{"formula": "InSb (at 1 MHz, 298 K)", "source": "lab-measured", "static permittivity": 18}
{"formula": "Ba2Ti9O20 (ceramic, at microwave frequency)", "source": "lab-measured", "static permittivity": 37}
{"formula": "Li0.774Zr0.057NbO3 (ceramic, at microwave frequency)", "source": "lab-measured", "static permittivity": 33}
{"formula": "La(Mg0.5Ti0.5)O3 (P21/c, ceramic, monoclinic perovskite, B-site ordered, microwave frequency)", "source": "lab-measured", "static permittivity": 29}
{"formula": "SiO (film, evaporated film about 1 um thick, at 1-1000 kHz)", "source": "lab-measured", "static permittivity": 6}
{"formula": "Pb0.95Sr0.05(Zn0.0667Nb0.1333Zr0.4Ti0.4)O3 (ceramic, perovskite)", "source": "lab-measured", "static permittivity": 2200}
{"formula": "SiO2 (amorphous, fused quartz, low frequency, 298 K)", "source": "lab-measured", "static permittivity": 3.8}
{"formula": "BaTi5O11 (ceramic, at 10 GHz, hot pressed)", "source": "lab-measured", "static permittivity": 41}
{"formula": "Bi5Ti3FeO15 (298 K)", "source": "lab-measured", "static permittivity": 200}
{"formula": "BiFeO3 (film, at 100 kHz, film on Pt without buffer layer)", "source": "lab-measured", "static permittivity": 91}
{"formula": "Sr3MgTa2O9 (ceramic, at microwave frequency)", "source": "lab-measured", "static permittivity": 22}
{"formula": "(PbFe0.5Nb0.5O3)0.49(PbFe0.6667W0.3333O3)0.28(PbMg0.3333Nb0.6667O3)0.23 (ceramic, perovskite, 298 K)", "source": "lab-measured", "static permittivity": 16000}
{"formula": "(Pb0.5Ca0.5)0.95La0.05(Fe0.5Nb0.5)O3 (ceramic, microwave frequency)", "source": "lab-measured", "static permittivity": 103}
{"formula": "CdS (constant stress (unclamped), along polar axis, along c)", "source": "lab-measured", "static permittivity": 10}
{"formula": "Sr(Co0.5W0.5)O3 (ceramic, microwave frequency)", "source": "lab-measured", "static permittivity": 21}
{"formula": "ZrO2 (P42/nmc, film, tetragonal, at 1 MHz, 10 nm ALD film from alkylamide precursor, extracted from multilayer stack capacitance with assumed interlayer permittivity)", "source": "lab-measured", "static permittivity": 18}
{"formula": "Ba2NaNb5O15 (clamped, along b, 296 K)", "source": "lab-measured", "static permittivity": 227}
{"formula": "KCl", "source": "lab-measured", "static permittivity": 4.6}
{"formula": "Li2SO4(H2O) (component eps22, 298 K)", "source": "lab-measured", "static permittivity": 10}
{"formula": "SiC (4H)", "source": "lab-measured", "static permittivity": 10}
{"formula": "ZnO (constant strain (clamped), along polarisation direction, along c)", "source": "lab-measured", "static permittivity": 8.8}
{"formula": "Pb(Zr0.49Ti0.51)0.94Mn0.021Sb0.016Dy0.010W0.013O3 (P4mm, ceramic, tetragonal perovskite, at 1 kHz, ceramic of density 6.81 g/cm3, 298 K)", "source": "lab-measured", "static permittivity": 848}
{"formula": "MgCO3 (R-3c, magnesite)", "source": "lab-measured", "static permittivity": 7}
{"formula": "Si (microwave substrate)", "source": "lab-measured", "static permittivity": 12}